formula & method & density [g/cm³] \\
\hline
Pr2O3 & experiment & 7.1 \\
Mn3(PO4)2(OH)2(H2O)4 (P21, bermanite, X-ray density from cell) & experiment & 2.867 \\
NiS (R3m, millerite) & experiment & 5.41 \\
AsS (realgar, specific gravity) & experiment & 3.56 \\